Reported measurements

Task: give the experimental result for SiO2 (quartz).
Answer: Young's modulus 98 GPa

Q: What Young's modulus has been measured for Al2O3 (ceramic, commercial sintered ceramic)?
A: 350 GPa.

Q: What Young's modulus has been measured for TiO2 (film, PECVD coating, typical value)?
A: 100 GPa.

Q: What Young's modulus has been measured for Th?
A: 73 GPa.

Q: What Young's modulus has been measured for NbCr2 (Laves)?
A: 220 GPa.

Q: What Young's modulus has been measured for Al2O3?
A: 386 GPa.

Task: give the experimental result for TiSi2 (ceramic, hot pressed, grain size 20-30 um, 293 K).
Answer: Young's modulus 256 GPa

Q: What Young's modulus has been measured for CaF2?
A: 118 GPa.

Task: give the experimental result for Fe (high-strength form, tensile strength 1330 kgf/mm2).
Answer: Young's modulus 199 GPa

Task: give the experimental result for Zn (polycrystal, rolled).
Answer: Young's modulus 84 GPa

Q: What Young's modulus has been measured for Ti (polycrystal, commercially pure, 99.5% Ti, wrought, 298 K)?
A: 103 GPa.

Q: What Young's modulus has been measured for MgAl2O4 (Fd-3m, ceramic, spinel, sintered at 1910 C, shrinkage complete, 298 K)?
A: 235 GPa.

Task: give the experimental result for AlN.
Answer: Young's modulus 345 GPa

Q: What Young's modulus has been measured for Pd (drawn)?
A: 117 GPa.

Q: What Young's modulus has been measured for Al2O3 (continuous FP alumina fiber)?
A: 380 GPa.

Task: give the experimental result for CdS (P63mc, greenockite).
Answer: Young's modulus 42 GPa

Task: give the experimental result for Ti (polycrystal, commercially pure).
Answer: Young's modulus 105 GPa

Q: What Young's modulus has been measured for Si3N4 (film, CVD, 350 nm thick)?
A: 146 GPa.

Q: What Young's modulus has been measured for Pb (maximum over directions, along [111])?
A: 38 GPa.

Q: What Young's modulus has been measured for MgO (ceramic, typical value)?
A: 310 GPa.

Task: give the experimental result for C (Fd-3m, diamond).
Answer: Young's modulus 1220 GPa

Q: What Young's modulus has been measured for Al2O3 (ceramic)?
A: 406 GPa.

Q: What Young's modulus has been measured for Cu (Fm-3m, fcc)?
A: 123 GPa.

Q: What Young's modulus has been measured for Au (fcc)?
A: 79 GPa.

Task: give the experimental result for Cu (polycrystal, annealed, 98.82% Cu).
Answer: Young's modulus 123 GPa

Task: give the experimental result for Nd (P63/mmc, α-La type, 298 K).
Answer: Young's modulus 41 GPa

Q: What Young's modulus has been measured for Si3N4 (ceramic, gas-pressure sintered)?
A: 275 GPa.

Task: give the experimental result for Y2O3 (ceramic, 298 K).
Answer: Young's modulus 172 GPa

Q: What Young's modulus has been measured for Al (polycrystal, nominal value for pipe material)?
A: 72 GPa.

Task: give the experimental result for SiC (ceramic, sintered).
Answer: Young's modulus 392 GPa

Q: What Young's modulus has been measured for Hf0.25Zr0.75NiSn0.99Sb0.01 (polycrystal, half-Heusler, ball-milled and hot-pressed)?
A: 186 GPa.

Task: give the experimental result for Al (Fm-3m, fcc, 99.996 mass% purity).
Answer: Young's modulus 71 GPa